Experimental results

## CuIn0.84Ga0.16Se2 (film, solar cell absorber, nominal Ga/(In+Ga), Cu-poor)
Measured results
band gap: 1.1 eV

## LiCl
Measured results
band gap: 9.4 eV

## CdS (film, direct, n-type)
Measured results
band gap: 2.4 eV

## K2Au2SnS4
Measured results
band gap: 2.8 eV

## FeSi2 (thermal gap extrapolated to 0 K, intrinsic range, resistivity vs temperature, 0 K)
Measured results
band gap: 0.9 eV

## NaBr (Fm-3m, NaCl type)
Measured results
band gap: 7.7 eV

## InP (F-43m, zincblende, direct, 0 K)
Measured results
band gap: 1.4 eV

## BN (monolayer, hexagonal, approximate value, 298 K)
Measured results
band gap: 5.9 eV